Measured properties

OsSbSe (arsenopyrite type, 298 K) | experimental | unit cell b = 6.333 Å
Sr2(B5O8(OH))2B(OH)3(H2O) (veatchite) | experimental | unit cell b = 11.738 Å, c = 6.652 Å
HfTaZrNbMoTiC6 (Fm-3m, powder, rock-salt, high-entropy solid solution, 0.28 wt% oxygen) | experimental | unit cell a = 4.475 Å
Cu2Mg (cubic) | experimental | unit cell a = 7.044 Å
Pb5SbAsS8 (geocronite) | experimental | unit cell a = 9 Å, b = 31.9 Å, c = 8.5 Å
Ta1.88Al0.12O4.88 (powder, L-Ta2O5 related, incommensurately modulated, average subcell of incommensurate structure, 300 K) | experimental | unit cell a = 6.211 Å, b = 3.645 Å, c = 3.878 Å
Ar (Fm-3m, fcc, extrapolated to 0 K, 0 K) | experimental | unit cell a = 5.311 Å
GaN (film, buffer layer, 91% relaxed, MOCVD) | experimental | unit cell c = 5.185 Å
PbGd3Nb6Cl15O6 (Pn-3, cubic) | experimental | unit cell a = 14.009 Å
Tb(OH)2Cl (1s monoclinic) | experimental | unit cell b = 3.68 Å
La (hexagonal, ABAC stacking, 293 K) | experimental | unit cell a = 3.77 Å, c = 12.131 Å
Tl2Ba2Ca2Cu3O10 (Tl-2223, tetragonal) | experimental | unit cell a = 3.849 Å